Reported measurements

By experiment, one obtains for NaCl (cubic) a zone-centre TO phonon of 164 cm⁻¹.
By experiment, one obtains for CsBr a zone-centre TO phonon of 74 cm⁻¹.
Measurements on Ge (diamond, 300 K) yield a zone-centre TO phonon of 298 cm⁻¹.
By experiment, one obtains for ZnS0.816Se0.184 (upper of two TO modes) a zone-centre TO phonon of 274 cm⁻¹.